Measurements on Sn (white) yield a heat of fusion of 1.7 kcal/mol.
By experiment, one obtains for Li a heat of fusion of 0.76 kcal/mol.
By experiment, one obtains for LiBr a heat of fusion of 4.2 kcal/mol.
By experiment, one obtains for P4 a heat of fusion of 0.6 kcal/mol.
By experiment, one obtains for Fe3Si a heat of fusion of 14 kcal/mol.
Measurements on CsCl yield a heat of fusion of 4.8 kcal/mol.
By experiment, one obtains for La a heat of fusion of 1.5 kcal/mol.
Measurements on H2SO4(H2O) yield a heat of fusion of 4.5 kcal/mol.
By experiment, one obtains for Cd a heat of fusion of 1.5 kcal/mol.
Measurements on Br2 (solid) yield a heat of fusion of 2.6 kcal/mol.
Measurements on AuPb2 yield a heat of fusion of 5.7 kcal/mol.
By experiment, one obtains for SiO2 (form with α-β transition at 848 K) a heat of fusion of 2 kcal/mol.
Measurements on La (SOL-C) yield a heat of fusion of 1.5 kcal/mol.
Measurements on KOH yield a heat of fusion of 2.2 kcal/mol.
By experiment, one obtains for SnBr4 a heat of fusion of 3.1 kcal/mol.
Measurements on Mn2SiO4 (tephroite) yield a heat of fusion of 21 kcal/mol.